{"formula": "HoFe1.6Mn0.4 (Fd-3m, C15 (MgCu2 type))", "source": "experimental", "Curie temperature [K]": 448}
{"formula": "CuFeGaO4 (quenched)", "source": "experimental", "Curie temperature [K]": 313}
{"formula": "UNi2 (P63/mmc, polycrystal, C14 Laves)", "source": "experimental", "Curie temperature [K]": 30}
{"formula": "Ga0.93Mn0.07As (film, low-temperature MBE, hole concentration above 1e20 cm-3)", "source": "experimental", "Curie temperature [K]": 110}
{"formula": "La0.1Bi0.9MnO3", "source": "experimental", "Curie temperature [K]": 95}
{"formula": "CoS2 (Pa-3, bulk)", "source": "experimental", "Curie temperature [K]": 120}
{"formula": "LaCo12B6 (R-3m, SrNi12B6 type)", "source": "experimental", "Curie temperature [K]": 160}
{"formula": "Mn2VAl (Fm-3m, L21, approximate)", "source": "experimental", "Curie temperature [K]": 765}